Laboratory data

## K2WO4
Measured results
formation enthalpy: -1510.3 kJ/mol

## U3O8 (orthorhombic)
Measured results
formation enthalpy: -3537.8 kJ/mol